Experiment gives ZrC (cubic) a Vickers hardness of 2700 kgf/mm².

Experiments find that PbTe (altaite, 30 g load, mean of natural mineral grains) has a Vickers hardness of 32 kgf/mm².

Experiment gives Rh (873 K) a Vickers hardness of 81 kgf/mm².

Experiments find that Cr7C3 (hexagonal) has a Vickers hardness of 1336 kgf/mm².

Experiments find that Rh (film, electrodeposited from phosphate-sulfate bath at 20 C, 150 g load) has a Vickers hardness of 846 kgf/mm².

Experiments find that HfC (fcc, HV0.05) has a Vickers hardness of 2600 kgf/mm².

Experiments find that Ca (Fm-3m, fcc) has a Vickers hardness of 17 kgf/mm².

Experiment gives Mg (polycrystal, microhardness, microwave sintered, extruded 12:1 at 350 C) a Vickers hardness of 33 kgf/mm².

Experiments find that Ti has a Vickers hardness of 100 kgf/mm².

Experiment gives MnO2 (pyrolusite, natural mineral, 100 g load, isotropic sections) a Vickers hardness of 279 kgf/mm².

Experiments find that Ag (film, as electrodeposited, cyanide bath at 40 C, 120 g/l free KCN) has a Vickers hardness of 78 kgf/mm².

Experiments find that Mg85Y10Cu5 (amorphous, melt-spun ribbon) has a Vickers hardness of 205 kgf/mm².

Experiment gives SiC (ceramic, hot pressed, 0.1 kg load) a Vickers hardness of 2600 kgf/mm².

Experiment gives Ti0.585N0.415 (film, as deposited, 5.0 um coating, compressive stress 1.62 GPa) a Vickers hardness of 4900 kgf/mm².

Experiment gives Mg5Th (second-phase crystals in Mg alloy, 573 K) a Vickers hardness of 196 kgf/mm².

Experiments find that Mg has a Vickers hardness of 45 kgf/mm².

Experiments find that B4C (HV1, 298 K) has a Vickers hardness of 2600 kgf/mm².

Experiments find that Ti29.5Al10.3Zr1.4Nb9.4N49.4 (Fm-3m, film, NaCl type, arc ion plated on WC-8%Co, -150 V bias) has a Vickers hardness of 3360 kgf/mm².

Experiments find that FeS2 (Pa-3, pyrite, natural, pyrite II, trace Co and Ni) has a Vickers hardness of 1580 kgf/mm².

Experiments find that Pd8As3 (stillwaterite, 50 g load) has a Vickers hardness of 384 kgf/mm².

Experiment gives Mg80Cu10Y10 (amorphous, bulk metallic glass) a Vickers hardness of 220 kgf/mm².

Experiments find that Al2Ca (423 K) has a Vickers hardness of 350 kgf/mm².

Experiments find that Fe80P20 (amorphous) has a Vickers hardness of 755 kgf/mm².

Experiment gives Ta (electron-beam melted) a Vickers hardness of 110 kgf/mm².

Experiment gives Os (cph, annealed) a Vickers hardness of 350 kgf/mm².

Experiment gives Ni4B3 (film, boride layer grown by boriding the metal) a Vickers hardness of 1600 kgf/mm².

Experiment gives Cr3Si (298 K) a Vickers hardness of 1200 kgf/mm².

Experiment gives Cr2O3 (R-3c, corundum structure, microhardness) a Vickers hardness of 2300 kgf/mm².

Experiments find that Pt (fcc, annealed) has a Vickers hardness of 37 kgf/mm².

Experiment gives Ca a Vickers hardness of 17 kgf/mm².

Experiment gives CaCO3 (calcite) a Vickers hardness of 109 kgf/mm².

Experiment gives W (twice electron-beam remelted, 5 ppm O) a Vickers hardness of 200 kgf/mm².